Experimental results

When SiO2 (quartz, in the basal plane, 273 to 290 K) is measured, the thermal conductivity is 6.69 W/(m K).
Researchers measured C (diamond, type IIa, 400 K) and found that its thermal conductivity is 1540 W/(m K).
Researchers measured Li2CO3 (solid) and found that its thermal conductivity is 1.463 W/(m K).
Researchers measured Pd (fcc) and found that its thermal conductivity is 75.3 W/(m K).
When Bi0.925Ca0.075CuSeO (lattice part, approximate value, 923 K) is measured, the thermal conductivity is 0.45 W/(m K).
When Ni (323 K) is measured, the thermal conductivity is 82 W/(m K).
Researchers measured Zr1.04N (ceramic, 11% porosity, 1800 K) and found that its thermal conductivity is 23 W/(m K).
When LaCrO3 (500 K) is measured, the thermal conductivity is 3.04 W/(m K).